Laboratory data

composition, source, superconducting temperature [K]
"Na0.31K0.05(H2O)1.33CoO2 (fully hydrated, onset, water content about 1.33)", measured, 4.5
Pb (pure crystalline metal), measured, 7.2
TlSr2Y0.5Ca0.5Cu2O7 (approximate maximum value), measured, 90
TlBa2Ca2Cu3O9 (tetragonal), measured, 105
Nb0.52Mo0.48, measured, 0.108
"Nb3Sn (Pm-3n, film, A15, disordered film after 5 min anneal at 600-650 C, residual resistivity 147 uohm cm)", measured, 5.2
"Ti80Nb20 (cold-deformed, before aging, oxygen-free control)", measured, 6.7
URhGe (approximate value), measured, 0.25